Values from experiment

Measurements on Co60B24C16 (amorphous, 298 K) yield a resistivity of 152 μΩ cm. Measurements on Fe (after 10% elongation at room temperature, 293 K) yield a resistivity of 10.2 μΩ cm. Measurements on Fe0.79B0.21 (amorphous) yield a resistivity of 191 μΩ cm. By experiment, one obtains for Ni (purity above 98%) a resistivity of 7 μΩ cm. By experiment, one obtains for Ti (ideal part, residual resistivity subtracted, 273 K) a resistivity of 41.36 μΩ cm. Measurements on Nb3Sn (vapour-deposited on ceramic, 100 K) yield a resistivity of 50 μΩ cm. By experiment, one obtains for Ta4AlC3 (ceramic, β) a resistivity of 38.6 μΩ cm. Measurements on Sr2ScCoPO3 (298 K) yield a resistivity of 4500 μΩ cm. By experiment, one obtains for Ni0.771Fe0.229 (78 wt% Ni) a resistivity of 16 μΩ cm. Measurements on C24K (stage 2 graphite intercalation compound, in the basal plane) yield a resistivity of 8.33 μΩ cm. Measurements on LiC6 (conductivity, stage 1 intercalated graphite, along a, 298 K) yield a resistivity of 10 μΩ cm. By experiment, one obtains for TaC (cubic) a resistivity of 42.1 μΩ cm.